Reported measurements

composition & method & cohesive energy [kcal/mol] \\
\hline
Zn (atomization enthalpy at 298 K, 298 K) & experiment & 31.25 \\
Zr (α, standard sublimation enthalpy) & experiment & 141.6 \\
Y & experiment & 97 \\
Sr (at 298.15 K or melting point, whichever is lower) & experiment & 39.1 \\
Ni (sublimation enthalpy at room temperature, 298 K) & experiment & 107.7 \\
Lu (heat of vaporization at 298 K, 298 K) & experiment & 102.2 \\
In (enthalpy of atomisation at 298 K, 298.15 K) & experiment & 58.15 \\
Rb (atomization enthalpy at 298 K, 298 K) & experiment & 19.6 \\
Ru (sublimation enthalpy at 298 K, 298 K) & experiment & 160 \\
Y (heat of vaporization at 25 C, 298 K) & experiment & 93 \\
MgCl2 (total bonding energy per mole of formula units) & experiment & 247 \\
W (sublimation energy to atomic vapour) & experiment & 201.6 \\